| compound | bulk modulus [GPa], measured |
|---|---|
| Rb (bcc) | 2.5 |
| Al (isothermal, pressure derivative fixed from ultrasonics) | 72 |